Measured properties

## BaWO4 (298 K)
Measured results
heat capacity: 133.8 J/(mol K)

## Tl (from polynomial fit against temperature, 298 K)
Measured results
heat capacity: 27.097 J/(mol K)

## GaAs (298.15 K)
Measured results
heat capacity: 46.86 J/(mol K)

## AlBr3 (298 K)
Measured results
heat capacity: 100.6 J/(mol K)

## Gd (300 K)
Measured results
heat capacity: 36.3 J/(mol K)

## TiF4 (amorphous, 298 K)
Measured results
heat capacity: 114.27 J/(mol K)

## Al (mean over range, 288 to 373 K)
Measured results
heat capacity: 24.8 J/(mol K)

## FeS2 (Pa-3, pyrite, mean over 0-100 C, 273 to 373 K)
Measured results
heat capacity: 64.44 J/(mol K)